## Fe8O8(OH)6SO4 (powder, maximum of distribution, poorly crystallized, for Fe, 4.2 K)
Experimental results
hyperfine field: 45 T

## Fe (powder, α, average field, unreacted Fe in Fe-Co powder mixture milled 3 h, for Fe, 300 K)
Experimental results
hyperfine field: 33 T

## BaSmCu0.2Fe1.8O5.1 (powder, double perovskite, mixed-valence Fe2.5+ component, approximate, for Fe, 300 K)
Experimental results
hyperfine field: 30 T

## FeO(OH) (feroxyhyte, one of two components, for Fe, 4.2 K)
Experimental results
hyperfine field: 53 T